composition	transition pressure (measured) [GPa]
PbZr0.95Ti0.05O3 (ceramic, rhombohedral ferroelectric, to orthorhombic antiferroelectric, hydrostatic loading)	0.32
ZrW2O8 (cubic, to orthorhombic, irreversible, onset)	0.21
K8Si46 (Pm-3n, type-I clathrate, to volume-collapsed clathrate, approximate)	20
NaCl (Fm-3m, NaCl type, to CsCl type (coordination 6 to 8))	30
ZnS	16.2
SrO (Fm-3m, halite, to CsCl structure, 298 K)	36
PbS (metallization)	18
ScF3 (Pm-3m, cubic ReO3 type, to rhombohedral, 300 K)	0.5
Zn(IO3)2 (III, to phase IV, apparently first-order, possibly non-hydrostatic)	13
ScH3 (hexagonal, onset, approximate, to structure with cubic close-packed metal atoms, 298 K)	30
Se (α (α-Se type, hP3), to β, mP3)	14
Gd (volume-collapse transition)	59
BaWO4 (fergusonite, to monoclinic BaWO4-II structure, 298 K)	10
KNO3 (II, to IV, 273.2 K)	0.261
TmSe0.32Te0.68 (semiconductor-to-metal transition)	1.4
RbI (Fm-3m, NaCl type, to CsCl structure, 293 to 473 K)	0.3923
Ti (P63/mmc, hcp α, to ω hex(3); approximate, large hysteresis, 298 K)	2
Li3N (α, to hexagonal β phase)	0.5
BiMnO3 (C2/c, monoclinic C2/c, to monoclinic P2_1/c, 298 K)	1
PrAlO3 (rhombohedral perovskite, to orthorhombic perovskite (a0b-b- tilt))	8
ZnS (to metallic state)	14.7
Ce (γ, to α phase, average of forward and reverse)	0.68
Sb (rhombohedral, onset, to unidentified structure, not simple cubic, approximate, 593 K)	6
CaCO3 (calcite, to aragonite, 973 K)	2